Values from experiment

[lab-measured] Gd (β): melting point = 1313 °C
[lab-measured] TiSi2: melting point = 1500 °C
[lab-measured] UO2 (cubic): melting point = 2827 °C
[lab-measured] HI: melting point = -51 °C
[lab-measured] YCrO3: melting point = 2300 °C
[lab-measured] Cu3SbSe4: melting point = 425 °C
[lab-measured] Nd1.25Ba1.75Cu3O7 (incongruent (peritectic), DTA peak, in 100% O2, oxygen content 7-delta): melting point = 1112 °C
[lab-measured] SrO (Fm-3m, NaCl type): melting point = 2670 °C
[lab-measured] MnO: melting point = 1840 °C
[lab-measured] NbSn2 (incongruent, peritectic): melting point = 850 °C
[lab-measured] HSO3F: melting point = -88.98 °C
[lab-measured] TlBr: melting point = 455 °C